{"formula": "Si3N4 (ceramic, 100% dense, sintered 1850 C for 6 h, probably with Y2O3-Al2O3 sintering aids)", "source": "measured", "Vickers hardness [kgf/mm²]": 1850}
{"formula": "Fe73.7Si16.6Al9.7 (Sendust, nominal composition from wt%)", "source": "measured", "Vickers hardness [kgf/mm²]": 530}
{"formula": "C (film, diamond, electron-assisted CVD coating, approximate value)", "source": "measured", "Vickers hardness [kgf/mm²]": 10000}
{"formula": "CuFeS2 (I-42d, chalcopyrite, 100 g load, polished with gamma-alumina on lead lap)", "source": "measured", "Vickers hardness [kgf/mm²]": 193}
{"formula": "Au (native metal, 100 g load)", "source": "measured", "Vickers hardness [kgf/mm²]": 51}
{"formula": "WC (maximum value, parallel to <0001>, along c, 298 K)", "source": "measured", "Vickers hardness [kgf/mm²]": 2100}
{"formula": "Ho (P63/mmc, hcp)", "source": "measured", "Vickers hardness [kgf/mm²]": 42}
{"formula": "Rh (99.6% pure, vacuum annealed at 1600 C, 293 K)", "source": "measured", "Vickers hardness [kgf/mm²]": 127}
{"formula": "CrN (Fm-3m, film, B1-NaCl)", "source": "measured", "Vickers hardness [kgf/mm²]": 1800}
{"formula": "Fe3S4 (greigite, natural mineral)", "source": "measured", "Vickers hardness [kgf/mm²]": 312}
{"formula": "TiC (typical microhardness)", "source": "measured", "Vickers hardness [kgf/mm²]": 3500}
{"formula": "Si3N4 (CVD coating material, average of literature values)", "source": "measured", "Vickers hardness [kgf/mm²]": 2800}
{"formula": "TiN (film, commercial PVD hard coating, HV0.05 load)", "source": "measured", "Vickers hardness [kgf/mm²]": 2300}
{"formula": "W2C (Fe2N type)", "source": "measured", "Vickers hardness [kgf/mm²]": 3000}
{"formula": "Pt0.979W0.021 (2 wt% solute, solution-treated and water-quenched)", "source": "measured", "Vickers hardness [kgf/mm²]": 106}
{"formula": "MgO (ceramic, 2.5 kgf load, dense)", "source": "measured", "Vickers hardness [kgf/mm²]": 500}
{"formula": "NbC (Fm-3m, rock salt)", "source": "measured", "Vickers hardness [kgf/mm²]": 2470}
{"formula": "Rh0.883Pt0.117 (20 mass% Pt, HV 5)", "source": "measured", "Vickers hardness [kgf/mm²]": 165}
{"formula": "Co3S4 (Fd-3m, linnaeite, 50 g load)", "source": "measured", "Vickers hardness [kgf/mm²]": 492}
{"formula": "Pt0.920Pd0.080 (annealed, composition converted from wt%)", "source": "measured", "Vickers hardness [kgf/mm²]": 65}
{"formula": "Mo2C (hcp metal sublattice)", "source": "measured", "Vickers hardness [kgf/mm²]": 1480}
{"formula": "Al2O3 (ceramic, medical grade, density 3.96 g/cm3, grain size 3.2 um)", "source": "measured", "Vickers hardness [kgf/mm²]": 1900}
{"formula": "SiC (ceramic, sintered SiC, HV 0.2 load, 295 K)", "source": "measured", "Vickers hardness [kgf/mm²]": 2840}
{"formula": "Pd0.472Cu0.528", "source": "measured", "Vickers hardness [kgf/mm²]": 100}
{"formula": "TiC (Fm-3m, NaCl type)", "source": "measured", "Vickers hardness [kgf/mm²]": 2850}
{"formula": "W (bcc, HV 30, 673 K)", "source": "measured", "Vickers hardness [kgf/mm²]": 240}
{"formula": "TaB2 (P6/mmm, AlB2 type)", "source": "measured", "Vickers hardness [kgf/mm²]": 2500}
{"formula": "VSi2 (P6222, C40, CrSi2 type)", "source": "measured", "Vickers hardness [kgf/mm²]": 1400}
{"formula": "Al2O3", "source": "measured", "Vickers hardness [kgf/mm²]": 2058}
{"formula": "Cu12Sb4S13 (tetrahedrite, natural mineral, mean value)", "source": "measured", "Vickers hardness [kgf/mm²]": 360}
{"formula": "Cr (polycrystal, extruded, annealed at 1100 °C, 298 K)", "source": "measured", "Vickers hardness [kgf/mm²]": 110}
{"formula": "Ru (P63/mmc, hcp, annealed, 298 K)", "source": "measured", "Vickers hardness [kgf/mm²]": 250}